Laboratory data

| formula | density [g/cm³], lab-measured |
|---|---|
| SrF2(HF) | 4 |
| Ag0.970Pd0.030 (97Ag-3Pd by weight) | 11 |
| Hg3S2Cl2 | 6.8 |
| AsS (realgar, given as specific gravity) | 3.5 |
| YbAl3(BO3)4 | 4.6 |
| RbFe(SO4)2(H2O)12 (alum) | 1.9 |
| Na3(SO4)(NO3)(H2O) (darapskite, monoclinic) | 2.2 |
| TbI3 (hexagonal) | 5.2 |
| C (amorphous, film, diamond-like carbon, sp3 content above 90%) | 3.4 |
| Pd0.603Ag0.397 (40 wt% Ag alloy) | 11 |
| Th (initial density of shock-wave samples) | 12 |
| MgF2 (P42/mnm, sellaite, calculated from X-ray cell) | 3.1 |
| Cr2O3 (R-3c, corundum, X-ray density, 298 K) | 5.2 |
| BaCl2 (orthorhombic) | 3.9 |
| (Al2O3)4(H2O) (akdalaite) | 3.7 |
| Ho2O3 (Ia-3, Mn2O3 type, 298 K) | 8.4 |